Experimental results

- MnSe (Fm-3m, α, B1, to B8): transition pressure (experimental) 90 kbar
- Hg5In2Te8 (to rocksalt): transition pressure (experimental) 42 kbar
- RbI (Fm-3m, NaCl type, to CsCl type, 293 K): transition pressure (experimental) 5 kbar
- Si (to metallic beta-Sn structure (I4_1/amd), 300 K): transition pressure (experimental) 125 kbar
- Fe (Im-3m, α (bcc), to hexagonal ε-Fe, under shock compression): transition pressure (experimental) 132 kbar
- ZnO (to B1 (rock salt), on increasing pressure, 298 K): transition pressure (experimental) 80 kbar
- KI (298 K): transition pressure (experimental) 17.8 kbar
- SiO2 (4-coordinate, to 6-coordinate structure): transition pressure (experimental) 75 kbar